Experimental results

| composition | melting point [°C], experimental |
|---|---|
| GaCl3 | 77.5 |
| NH4Cl (solid) | 520 |